Reported measurements

formula, source, cohesive energy [kcal/mol]
"Ge (Fd-3m, diamond structure, enthalpy of atomization)", lab-measured, 90
"Rb (bcc, sublimation heat at 0 K, 0 K)", lab-measured, 20.5
W, lab-measured, 205.2
Si, lab-measured, 105
"Ga (pseudotetragonal, heat of sublimation)", lab-measured, 64.9
"Cu (sublimation enthalpy at room temperature, 298 K)", lab-measured, 76.5
"Nb (heat of atomization at 298 K, 298 K)", lab-measured, 172.5
"Tl (P63/mmc, hcp, atomization enthalpy at 298 K, 298 K)", lab-measured, 43
RbBr, lab-measured, 140.8
Y (heat of sublimation), lab-measured, 98
In (tabulated as atomization energy of the element), lab-measured, 58
"Ga (heat of atomization at 300 K, 300 K)", lab-measured, 69
"Ho (P63/mmc, hcp, heat of sublimation at 25 C, 298 K)", lab-measured, 72.33
Ir (298 K), lab-measured, 160.3
"Cd (enthalpy of formation of gaseous atoms, 298 K)", lab-measured, 26.8
CeN (six-coordinate structure), lab-measured, 293
Pb (enthalpy of sublimation), lab-measured, 46.5
"Mo (enthalpy of formation of gaseous atoms, 298 K)", lab-measured, 158
"Cd (sublimation heat at 0 K, 0 K)", lab-measured, 26.8
"LiOH (atomization enthalpy at 298.15 K, 298.15 K)", lab-measured, 266.48
"V (Im-3m, bcc, latent heat of sublimation)", lab-measured, 121
"U (sublimation enthalpy at 298 K, 298 K)", lab-measured, 128
"V (heat of atomization at 25 C, 298 K)", lab-measured, 123
"Ti (P63/mmc, α (hcp), heat of sublimation)", lab-measured, 112.7